By experiment, one obtains for GaCl3 a heat of fusion of 2.6 kcal/mol.

By experiment, one obtains for Re (P63/mmc, hcp) a heat of fusion of 7.86 kcal/mol.

By experiment, one obtains for Th a heat of fusion of 3.33 kcal/mol.

By experiment, one obtains for Sb2S3 a heat of fusion of 11.45 kcal/mol.

By experiment, one obtains for PbI2 a heat of fusion of 5.2 kcal/mol.

By experiment, one obtains for Na2B4O7 a heat of fusion of 19.4 kcal/mol.

By experiment, one obtains for Na2S3 a heat of fusion of 4.7 kcal/mol.

By experiment, one obtains for WOCl4 a heat of fusion of 10.85 kcal/mol.

By experiment, one obtains for Ta a heat of fusion of 8.7 kcal/mol.

By experiment, one obtains for Sb (I) a heat of fusion of 4.8 kcal/mol.

Measurements on SF6 yield a heat of fusion of 1.2 kcal/mol.

By experiment, one obtains for PF3 (at triple point) a heat of fusion of 0.2239 kcal/mol.

Measurements on In yield a heat of fusion of 0.775 kcal/mol.

Measurements on B2O3 yield a heat of fusion of 5.27 kcal/mol.

By experiment, one obtains for B4H10 a heat of fusion of 1.06 kcal/mol.

By experiment, one obtains for KAlSi3O8 (high sanidine) a heat of fusion of 14.7 kcal/mol.

By experiment, one obtains for PbCl2 a heat of fusion of 5.15 kcal/mol.

Measurements on SeF6 (under 1500 mm Hg) yield a heat of fusion of 1.7 kcal/mol.

Measurements on OsO4 (yellow) yield a heat of fusion of 3.41 kcal/mol.

By experiment, one obtains for K (approximate) a heat of fusion of 0.55 kcal/mol.

By experiment, one obtains for SF6 (triple point) a heat of fusion of 1.2 kcal/mol.

By experiment, one obtains for TlI a heat of fusion of 3.52 kcal/mol.

Measurements on GeSe yield a heat of fusion of 5.9 kcal/mol.

Measurements on Br2 (solid) yield a heat of fusion of 2.52 kcal/mol.

Measurements on TeF4 yield a heat of fusion of 6.351 kcal/mol.

Measurements on AlI3 yield a heat of fusion of 3.8 kcal/mol.

Measurements on Sn (white) yield a heat of fusion of 1.67 kcal/mol.

Measurements on Sm yield a heat of fusion of 2.13 kcal/mol.

By experiment, one obtains for NH3 (solid) a heat of fusion of 1.43 kcal/mol.

Measurements on LiF yield a heat of fusion of 6.4 kcal/mol.

Measurements on As2S3 yield a heat of fusion of 6.85 kcal/mol.

By experiment, one obtains for NbCl5 a heat of fusion of 8.5 kcal/mol.